Experimental results

[measured] Al2O3 (γ, spinel type): band gap = 7.3 eV
[measured] GaN (P63mc, wurtzite, direct, unstrained, 298 K): band gap = 3.4 eV
[measured] AgGaS2: band gap = 2.7 eV
[measured] Si (indirect, 300 K): band gap = 1.1 eV